Laboratory data

[experimental] SiC (ceramic, hot-pressed, 3.15-3.17 g/cm3): thermal conductivity = 69.92 W/(m K)
[experimental] H2O (ice): thermal conductivity = 2.38 W/(m K)